Q: What density has been measured for Pt0.678Rh0.322 (298 K)?
A: 19 g/cm³.

Q: What density has been measured for Tl2ZrCl6?
A: 4.7 g/cm³.